Measured properties

ZnHg(CNS)4 (I-4) was studied experimentally, and its unit cell equals a = 11.08 Å, c = 4.44 Å.

AgGaGe5Se12 (orthorhombic γ-phase) was studied experimentally, and its unit cell equals b = 23.64 Å.

LiGaAs2O7 (monoclinic) was studied experimentally, and its unit cell equals a = 6.64 Å, b = 8.18 Å, c = 4.7 Å.

Mg (hcp) was studied experimentally, and its unit cell equals a = 3.2 Å, c = 5.2 Å.

As measured, Pu3U (eta, tetragonal, tentative cell, phase unstable at room temperature) is found to have a unit cell of a = 10.57 Å, c = 10.76 Å.

YBa2Cu3O6.93 (oxygen deficiency approximately 0.07) was studied experimentally, and its unit cell equals c = 11.69 Å.

Ta3N5 was studied experimentally, and its unit cell equals a = 3.89 Å, b = 10.21 Å, c = 10.26 Å.

As measured, NiSb (P63/mmc, breithauptite, NiAs type) is found to have a unit cell of c = 5.14 Å.

As measured, Al2Se3 (defect wurtzite) is found to have a unit cell of a = 3.89 Å, c = 6.3 Å.

AuIn2 (Fm-3m, CaF2 type) was studied experimentally, and its unit cell equals a = 6.52 Å.

As measured, BaCO3 (witherite, Pmcn setting) is found to have a unit cell of b = 8.83 Å.

ZnAl2Se4 (chalcopyrite type) was studied experimentally, and its unit cell equals a = 5.5 Å.

Ba(UO2)2(PO4)2(H2O)6 (meta-uranocircite, monoclinic, unique axis c) was studied experimentally, and its unit cell equals a = 9.79 Å, b = 9.88 Å, c = 16.87 Å.

CoS2 (cubic) was studied experimentally, and its unit cell equals a = 5.54 Å.

BaNd0.5Nb0.5O3 (Pm-3m, cubic perovskite) was studied experimentally, and its unit cell equals a = 4.28 Å.

As measured, CsHSO4 is found to have a unit cell of a = 8.21 Å, b = 5.81 Å, c = 10.98 Å.

Ag3AsS3 (proustite) was studied experimentally, and its unit cell equals a = 10.79 Å, c = 8.69 Å.

As measured, Cu2FeGeSe4 (tetragonal) is found to have a unit cell of c = 11.03 Å.

GdCo4B4 (P42/nmc, 298 K) was studied experimentally, and its unit cell equals a = 5.04 Å, c = 7.05 Å.

NaF (fcc, 299 K) was studied experimentally, and its unit cell equals a = 4.63 Å.

La6CrGe2S14 (hexagonal) was studied experimentally, and its unit cell equals a = 10.34 Å, c = 5.84 Å.

As measured, La(OH)2Cl (La(OH)2Cl type, monoclinic) is found to have a unit cell of a = 6.33 Å, b = 3.99 Å, c = 6.93 Å.

As measured, PtS2Cl8 (orthorhombic) is found to have a unit cell of a = 6.16 Å, b = 9.12 Å, c = 5.16 Å.

As measured, TiF3 (R-3c, VF3 type) is found to have a unit cell of a = 5.44 Å, c = 13.61 Å.